Laboratory data

Experiments find that KCl (mid-IR optics) has a refractive index of 1.46.

Experiments find that YVO4 (at 1064 nm, Nd-doped laser crystal, in the basal plane) has a refractive index of 1.958.

Experiment gives BiVO4 (at 671 nm, middle principal value) a refractive index of 2.5.

Experiment gives Ca(NH3)4(NO3)2 (at 589 nm, least principal value) a refractive index of 1.475.

Experiments find that NH4UO2(NO3)3 (at 589 nm, least principal value) has a refractive index of 1.472.

Experiments find that Bi2O3 (film, at 9000 nm) has a refractive index of 2.2.

Experiments find that CoF3 (at 589 nm, along c) has a refractive index of 1.726.

Experiment gives SnO2 (at 589 nm, cassiterite, greatest principal value) a refractive index of 2.09.

Experiments find that NaOH(H2O)2 (at 589 nm, middle principal value) has a refractive index of 1.47.

Experiment gives SnO2 (at 589 nm, greatest principal value) a refractive index of 2.097.

Experiment gives SiO2 (powder, pigment, single average value) a refractive index of 1.55.

Experiments find that KNbO3 (at 632.8 nm, mm2, along a) has a refractive index of 2.2801.